What is the forbidden gap of PbCO3? It is about 4.4 eV. Y2I2C2 is a metallic conductor, and has no forbidden gap.